Reported measurements

ZnS by measurement -> elastic constant C44 44.8 GPa
Ag3SbS3 (pyrargyrite) by measurement -> elastic constant C44 11.6 GPa
Ag0.9693Mg0.0307 by measurement -> elastic constant C44 46 GPa
Th (Fm-3m, α, fcc, 160 K) by measurement -> elastic constant C44 48.08 GPa
ZrSiO4 (I41/amd, zircon, set iii of three) by measurement -> elastic constant C44 113.6 GPa
Fe (300 K) by measurement -> elastic constant C44 114 GPa
Li (Im-3m, bcc, adiabatic, 78 K) by measurement -> elastic constant C44 10.8 GPa
BeO (P63mc, bromellite) by measurement -> elastic constant C44 153 GPa